[lab-measured] InAs (F-43m, zincblende, for As): activation energy of diffusion = 4.45 eV
[lab-measured] Ge (for B, 973 to 1173 K): activation energy of diffusion = 4.5 eV
[lab-measured] Si (for H, 1273 to 1473 K): activation energy of diffusion = 0.47 eV
[lab-measured] Cu3Sn (ordered A3B structure, bcc when disordered, off-stoichiometric, 79.8 at.% Cu, for Cu): activation energy of diffusion = 0.85 eV
[lab-measured] Pb (for Pb): activation energy of diffusion = 1.2164 eV
[lab-measured] Cu2O (bulk, at constant oxygen partial pressure, for O, 985 to 1373 K): activation energy of diffusion = 1.46 eV
[lab-measured] Cu (at 29.08% Zn, for Zn): activation energy of diffusion = 1.8083 eV
[lab-measured] Cu0.69Zn0.31 (for Zn, 873 to 1173 K): activation energy of diffusion = 1.77 eV
[lab-measured] Mo2C (from contact interaction study, for C, 1273 to 2048 K): activation energy of diffusion = 3.5992 eV
[lab-measured] Fe (Im-3m, bcc, for C): activation energy of diffusion = 0.87 eV
[lab-measured] Fe (γ, for Cr): activation energy of diffusion = 2.82 eV
[lab-measured] Fe (Im-3m, bcc, from Snoek relaxation time, dilute interstitial solute, for C): activation energy of diffusion = 0.87 eV
[lab-measured] HgTe (for Zn, 523 to 623 K): activation energy of diffusion = 0.6 eV
[lab-measured] Si (effective diffusivity, rapid thermal processing, spin-on doped oxide source, for As): activation energy of diffusion = 4.6 eV
[lab-measured] Ta (bcc, hydrogen dissolved in alpha-TaHn, for H): activation energy of diffusion = 0.14 eV
[lab-measured] Au (for Au): activation energy of diffusion = 1.9021 eV